Values from experiment

When Mn2.6Ti0.4O4 (tetragonal spinel, face-centred cell, quenched from 1100-1200 C) is measured, the unit cell is a = 8.36 Å, c = 9.075 Å. Researchers measured Li3ThF7 (P4/nmm, tetragonal) and found that its unit cell is a = 6.206 Å, c = 6.47 Å. When KCl (host lattice for dilute Eu2+ doping) is measured, the unit cell is a = 6.29 Å. When ErCo3B2 (P6/mmm, 298 K) is measured, the unit cell is a = 5.003 Å. Researchers measured Ca2SbMg4FeSi4Be2O20 (welshite) and found that its unit cell is a = 10.167 Å, b = 10.65 Å, c = 8.787 Å. When CsGaGeS4 (orthorhombic) is measured, the unit cell is a = 17.012 Å, b = 7.185 Å, c = 12.504 Å. Researchers measured AmBO3 (aragonite) and found that its unit cell is a = 5.053 Å, b = 8.092 Å, c = 5.738 Å. When NdScO3 (GdFeO3 type) is measured, the unit cell is a = 5.574 Å, b = 5.771 Å, c = 7.998 Å. Researchers measured EuSO4 (orthorhombic) and found that its unit cell is a = 8.36 Å, b = 5.32 Å, c = 6.83 Å. When SrLaVO4 (powder, tetragonal, sample contained La2O3 impurity) is measured, the unit cell is a = 3.87 Å, c = 12.7 Å. When Mg6(OH)8Si4O10 (chrysotile) is measured, the unit cell is a = 5.34 Å, b = 9.25 Å, c = 14.65 Å. When GeO2 (hexagonal) is measured, the unit cell is a = 4.972 Å, c = 5.648 Å. When H3PMo12O40(H2O)30 (Fd-3m, cubic, structure type B) is measured, the unit cell is a = 23.15 Å. When Mn2F5 (powder, orthorhombic cell, Z = 8) is measured, the unit cell is a = 15.44 Å, b = 7.27 Å, c = 6.17 Å. When Al1.20ReSi0.8 (I4/mmm, MoSi2 type) is measured, the unit cell is a = 3.18 Å, c = 8.02 Å. When Nb0.8Zr0.2 (β, arc-melted, quenched from above 1600 C) is measured, the unit cell is a = 3.359 Å.